Laboratory data

formula & method & heat of fusion [kJ/mol] \\
\hline
Ca2P2O7 & experiment & 100.83 \\
CdSb (orthorhombic) & experiment & 32.05 \\